composition, source, isomer shift [mm/s]
"BaFe10Mn2O19 (hexaferrite, 2a site, relative to alpha-Fe, for Fe, 80 K)", experimental, 0.28
"Al6Fe (relative to alpha-iron, converted from 57Co/Pt source, for Fe)", experimental, 0.223
"Ba(Sn(OH)3)2 (relative to alpha-Sn, for Sn)", experimental, 0.49
"IrCl3(H2O)4 (193Ir 73 keV line, against 193Os/Os source, for Ir, 4.2 K)", experimental, -2.284
"SnO (romarchite, against SnO2; Sn2+, for Sn, 298 K)", experimental, 2.64
"Pa (231Pa, against 231ThO2 source, for Pa, 4.2 K)", experimental, 0.1
"La0.8Sr0.2Mn0.98Fe0.02O3 (R-3c, polycrystal, rhombohedral R-3c, relative to bcc Fe at room temperature, for Fe, 298 K)", experimental, 0.37
"Ir (193Ir 73 keV line, against 193Os/Os source, for Ir, 4.2 K)", experimental, -0.542
"IrI3 (193Ir 73 keV line, against 193Os/Os source, for Ir, 4.2 K)", experimental, -2.2
"Na2TeO3 (against 125I/Cu, for Te)", experimental, 0.17
"TmFe4B (against alpha-Fe, 6i site, 2 B neighbours, for Fe, 300 K)", experimental, -0.2
"CaLaBaCu2.94Fe0.06O7 (P4/mmm, relative to metallic Fe at RT; doublet E, Fe clusters in Cu(1) sites, for Fe, 298 K)", experimental, -0.037